Experimental results

When As (γ, 298 K) is measured, the formation enthalpy is 3.53 kcal/mol. Researchers measured Rb2SiF6 (298 K) and found that its formation enthalpy is -678.4 kcal/mol. When Sb2Se3 (reduced to 298 K from high-temperature data, 298 K) is measured, the formation enthalpy is -33.4 kcal/mol. When Al(OH)3 (amorphous, 298 K) is measured, the formation enthalpy is -304.2 kcal/mol. Researchers measured Ta3Si (298 K) and found that its formation enthalpy is -36.9 kcal/mol. Researchers measured IBr (Cmc21, 298 K) and found that its formation enthalpy is -2.5 kcal/mol. Researchers measured UO2 (Fm-3m, fluorite, 298 K) and found that its formation enthalpy is -259.2 kcal/mol. Researchers measured Li4SiO4 (crystalline, from the elements, 298 K) and found that its formation enthalpy is -552.5 kcal/mol. When UN1.51 (298 K) is measured, the formation enthalpy is -90.1 kcal/mol. When HgS (precipitated) is measured, the formation enthalpy is -10.6 kcal/mol. Researchers measured Cd(OH)2 (crystalline state marked uncertain, 298 K) and found that its formation enthalpy is -133.3 kcal/mol. When Ga2(SeO4)3 (298 K) is measured, the formation enthalpy is -472.8 kcal/mol. When Na2B4O7(H2O)10 (borax) is measured, the formation enthalpy is -1501.9 kcal/mol. Researchers measured Zr(OH)4 (298 K) and found that its formation enthalpy is -411 kcal/mol. When Tl2O is measured, the formation enthalpy is -42.2 kcal/mol. Researchers measured NbC (cubic face-centered) and found that its formation enthalpy is -33.7 kcal/mol.